Values from experiment

compound & method & unit cell \\
\hline
CsLi0.5Co1.5F6 (Fd-3m, RbNiCrF6 type) & experiment & a = 10.235 Å \\
Ag0.5Au0.5 (0 °C intercept of fit to measurements from about 25 °C upwards, 273 K) & experiment & a = 4.075 Å \\
Zr5Si3 & experiment & a = 7.903 Å, c = 5.581 Å \\
LaEuSi2N3O2 (orthorhombic) & experiment & a = 7.817 Å, b = 15.363 Å, c = 7.785 Å \\